CsI (Pm-3m, cesium chloride) | measured | elastic constant C44 6.2 GPa
Zr (P63/mmc, hcp, 298 K) | measured | elastic constant C44 32.14 GPa
Ni (Fm-3m, fcc, 298 K) | measured | elastic constant C44 118.5 GPa
CsBr (573 K) | measured | elastic constant C44 4.93 GPa